Reported measurements

composition	hyperfine field (experimental) [T]
Pr2Ba4Cu7O14.5 (powder, planar Cu site, first of two inequivalent, for Cu)	7.1
La0.75Ca0.25Mn0.98Fe0.02O3 (for Fe, 4.2 K)	53.3
FeO(OH) (powder, goethite, mineral phase in soil sample, for Fe, 77 K)	49.4
Gd2Co7B3 (Co 6i1 site, second of two signals, for Co, 4.2 K)	4.93